Q: What elastic constant C12 has been measured for RbCl (90 K)?
A: 6.8 GPa.

Q: What elastic constant C12 has been measured for RbAl(SO4)2(H2O)12 (alum)?
A: 10 GPa.

Task: give the experimental result for Mg1.7Fe0.22SiH0.16O4 (Fd-3m, hydrous ringwoodite (γ)).
Answer: elastic constant C12 115 GPa

Q: What elastic constant C12 has been measured for Au (adiabatic, 300 K)?
A: 163 GPa.